Experimental results

Measurements on Fe3(PO4)2(H2O)4 (ludlamite, water H2O(6), first H, for O-H, 4.2 K) yield a bond length of 1.01 Å.

By experiment, one obtains for EuIn2P2 (for In-In) a bond length of 2.7608 Å.